Measured properties

Task: give the experimental result for Fe3Pt (atomically ordered).
Answer: Curie temperature 157 °C

Task: give the experimental result for Co0.6Zn0.4Fe2O4.
Answer: Curie temperature 275 °C

Task: give the experimental result for Fe3Ge (P63/mmc, epsilon (D0_19)).
Answer: Curie temperature 367 °C

Task: give the experimental result for Ni (99% Ni).
Answer: Curie temperature 358 °C

Task: give the experimental result for Fe3Ge (P63/mmc, powder, DO19 (Ni3Sn type)).
Answer: Curie temperature 348 °C

Task: give the experimental result for MgGa0.1Fe1.9O4 (Fd-3m, polycrystal, spinel, quenched).
Answer: Curie temperature 345 °C

Q: What Curie temperature has been measured for Ni (99 wt% Ni, 1 wt% Fe)?
A: 358 °C.

Task: give the experimental result for (NiO)0.175(ZnO)0.332(Fe2O3)0.493 (ceramic, spinel).
Answer: Curie temperature 135 °C

Q: What Curie temperature has been measured for Ni0.9805Si0.0195 (solid solution)?
A: 306 °C.

Task: give the experimental result for Fe (commercial-purity iron).
Answer: Curie temperature 770 °C

Task: give the experimental result for Ni0.966Au0.034.
Answer: Curie temperature 321 °C

Q: What Curie temperature has been measured for PbFe12O19 (ceramic, commercial magnet, listed as lead ferrite)?
A: 460 °C.